Reported measurements

[experimental] CoF2: Néel temperature = 38 K
[experimental] (CoCl)LaNb2O7: Néel temperature = 61 K
[experimental] NiCl2 (hexagonal layered): Néel temperature = 50 K
[experimental] Fe0.4Co0.6Si (P213, B20, helimagnetic ordering): Néel temperature = 24 K
[experimental] PdMnTe (F-43m, C1_b half-Heusler): Néel temperature = 23 K
[experimental] LaMnO3 (A-type order): Néel temperature = 140 K
[experimental] TmRh4B4 (zero field, order at least partially antiferromagnetic): Néel temperature = 0.4 K
[experimental] Mn2P: Néel temperature = 110 K
[experimental] NiBr2: Néel temperature = 52 K
[experimental] (V0.975Cr0.025)2O3 (approximate, paramagnetic insulator to antiferromagnetic insulator transition, pristine crystal): Néel temperature = 180 K
[experimental] Pt2MnAl (Fm-3m, L2_1, some L1_0 phase present): Néel temperature = 190 K
[experimental] GeNi2O4 (Fd-3m, spinel, upper of two successive transitions): Néel temperature = 12.08 K